Q: What quadrupole splitting has been measured for FeN0.111 (austenite (fcc), Fe with 2 N in first shell, m in second; ordered-structure fit, for Fe)?
A: 0.95 mm/s.

Task: give the experimental result for Pd79Fe1Si20 (amorphous, for Fe).
Answer: quadrupole splitting 0.33 mm/s

Q: What quadrupole splitting has been measured for FeSi2 (Cmce, beta, second doublet, for Fe, 298 K)?
A: 0.43 mm/s.

Task: give the experimental result for Ca1.2Ce0.5La0.2Al1.7Fe1.2Si3O12(OH) (epidote, Fe2+, area fraction 0.09, for Fe, 298 K).
Answer: quadrupole splitting 1.9 mm/s

Task: give the experimental result for MgF2 (dilute 57Fe impurity in host, for Fe, 4.2 K).
Answer: quadrupole splitting 3.1 mm/s

Q: What quadrupole splitting has been measured for Na5Fe3F14 (γ, for Fe, 293 K)?
A: 0.99 mm/s.

Q: What quadrupole splitting has been measured for Mn1.8Fe0.2Sb (from magnetically split spectrum, depends on spin direction, for Fe, 80 K)?
A: 0.1 mm/s.

Task: give the experimental result for FeCoF5(H2O)7 (for Fe, 293 K).
Answer: quadrupole splitting 0.44 mm/s

Task: give the experimental result for Fe2O3 (β, one of two Fe sites, higher isomer shift, for Fe, 295 K).
Answer: quadrupole splitting 0.97 mm/s

Q: What quadrupole splitting has been measured for NdFe12B6 (18g site, magnetically ordered state, multiphase sample, for Fe, 20 K)?
A: 0.51 mm/s.

Q: What quadrupole splitting has been measured for MnFe2O4 (Fd-3m, spinel, A site, bulk, magnetic sextet, for Fe)?
A: 0.024 mm/s.

Task: give the experimental result for Ti0.975Fe0.025O2 (P42/mnm, powder, rutile, Fe3+ doublet, mechanically alloyed TiO2 + Fe2O3, for Fe, 298 K).
Answer: quadrupole splitting 0.61 mm/s

Task: give the experimental result for Fe3B7O13Br (powder, boracite, paramagnetic, single site, for Fe, 19 K).
Answer: quadrupole splitting 3.1 mm/s

Q: What quadrupole splitting has been measured for FeOOH (goethite, for Fe, 4.2 K)?
A: 0.25 mm/s.

Q: What quadrupole splitting has been measured for Ru(NH3)5(NO)Cl3(H2O) (for Ru, 4.2 K)?
A: 0.36 mm/s.

Task: give the experimental result for BaFe10Mn2O19 (powder, hexaferrite, 2b site, magnetic sextet, for Fe, 300 K).
Answer: quadrupole splitting 2 mm/s

Task: give the experimental result for GaTe (for Te).
Answer: quadrupole splitting 6.5 mm/s

Task: give the experimental result for Fe0.9Mn0.1PO4 (Pnma, η (heterosite), for Fe, 298 K).
Answer: quadrupole splitting 1.5 mm/s

Task: give the experimental result for Y2Fe14B (8j2 site, for Fe, 298 K).
Answer: quadrupole splitting 0.59 mm/s

Task: give the experimental result for Sr(Sn2F5)2 (for Sn, 80 K).
Answer: quadrupole splitting 1.7 mm/s

Task: give the experimental result for KFe3(SO4)2(OH)6 (R-3m, jarosite, major doublet (89%) of two-doublet fit, natural mineral, for Fe, 298 K).
Answer: quadrupole splitting 1.3 mm/s

Task: give the experimental result for Sn(SO3F)2 (for Sn, 77 K).
Answer: quadrupole splitting 0.69 mm/s

Task: give the experimental result for ZnFeF5(H2O)2 (Fe3+ site, for Fe, 76 K).
Answer: quadrupole splitting 0.54 mm/s

Q: What quadrupole splitting has been measured for EuCoO3 (given as eVzzQ, for Eu, 297.1 K)?
A: 5.8 mm/s.

Q: What quadrupole splitting has been measured for FeF3 (P6/mmm, hexagonal tungsten bronze, paramagnetic state, for Fe)?
A: 0.2 mm/s.

Q: What quadrupole splitting has been measured for La2Fe14B (8j2 site, for Fe, 298 K)?
A: 0.29 mm/s.

Q: What quadrupole splitting has been measured for YCoFe3B (6i site, for Fe, 78 K)?
A: 0.97 mm/s.

Task: give the experimental result for Mn0.9Fe0.1Te2 (Pa-3, powder, pyrite, for Fe, 102 K).
Answer: quadrupole splitting 1.3 mm/s

Q: What quadrupole splitting has been measured for FeNb0.4W0.6O4 (Fe3+ doublet, for Fe, 300 K)?
A: 0.4 mm/s.

Task: give the experimental result for Pr2Fe14B (4e site, for Fe, 298 K).
Answer: quadrupole splitting 0.24 mm/s

Q: What quadrupole splitting has been measured for SnO(H2O)0.4 (for Sn, 77 K)?
A: 2 mm/s.

Task: give the experimental result for Li5Sn2 (6c site, for Sn, 298 K).
Answer: quadrupole splitting 0.67 mm/s